Experimental results

Experiments find that ZnS (photothreshold) has an ionisation energy of 7.5 eV. Experiments find that K3Sb (film, photoelectric threshold energy) has an ionisation energy of 2.6 eV. Experiments find that MgO (film, valence band top from Auger neutralization with He ions; called work function in source) has an ionisation energy of 7.1 eV. Experiments find that CdTe (p-type, quoted as hole affinity) has an ionisation energy of 5.8 eV.